Experimental results

ZrO2 (ceramic, typical value) by measurement -> Knoop hardness 1100 kgf/mm²
MgO(Al2O3)3.5 (spinel, random orientation, 1000 g load) by measurement -> Knoop hardness 1140 kgf/mm²